Experiment gives CrSi2 (4e+20 carriers per cm³, p-type, Hall, 298 K) a hole mobility of 14 cm²/(V s).